Reported measurements

compound	refractive index (measured)
SiC	2.654
NH2SO3H (at 546.1 nm, least principal value)	1.553
Au ((110) face, at 563.5 nm, electropolished)	0.24
CaCO3 (R-3c, at 2053 nm, calcite, in the basal plane)	1.6237
Na3PO4(H2O2)4(H2O)2 (at 589 nm, least principal value)	1.44
KCl (at 486.1 nm, sylvite)	1.4984
Na12Mg7(SO4)13(H2O)15 (R-3, at 589 nm, loeweite, along c)	1.471
As2S3 (P21/c, at 589 nm, orpiment, greatest principal value)	3.02
Zn2AsO4(OH) (at 589 nm, adamite, mineral)	1.74
Bi2U2O9(H2O)3 (at 589 nm, uranosphaerite, middle principal value)	1.981
Li2SO4(H2O) (P21, at 589 nm, greatest principal value)	1.487
MgFe(SO4)2(OH)(H2O)7 (at 589 nm, botryogen, greatest principal value)	1.582
Ag (at 650 nm, 298 K)	0.07
NiSeO4(H2O)6 (at 486 nm, along c)	1.5196
SiO2 (at 3000 nm, α-quartz, in the basal plane, 291 K)	1.4996
Ge (film, infrared, transparent 1.7-100 um)	4
BN (F-43m, at 583 nm, zinc blende)	2.117
NaI (Fm-3m, at 589 nm, NaCl structure, 298 K)	1.7745
Ca3Si3O9(H2O) (at 589 nm, rosenhahnite, middle principal value)	1.64
K2Pt(NO2)3Cl3 (isomer with one NO2-Cl trans pair, least principal value)	1.72
Si3N4 (amorphous, film)	2.03
LiAlSi4O10 (at 589 nm, petalite, middle principal value, 298 K)	1.51
Ge (below the absorption edge)	4
SiO2 (amorphous, film, TEOS deposition at 700 C)	1.46
KMnF3 (at 643.3 nm, cubic, 298 K)	1.4454
CuCa(OH)(AsO4) (at 589 nm, higginsite, middle principal value)	1.831
Na2Ni(SO4)2(H2O)4 (at 589 nm, nickelblödite, least principal value)	1.513
KAl3Si3O10(OH)2 (at 535 nm, muscovite, middle principal value)	1.5967
Na2HPO4(H2O)7 (at 671 nm, least principal value)	1.4382
Pb5(VO4)3Cl (at 589 nm, vanadinite, along c)	2.299
Al2O3 (at 61996 nm, sapphire, in the basal plane)	3.1854
LiNH4SO4 (at 671 nm, lithium line, middle principal value, 298 K)	1.437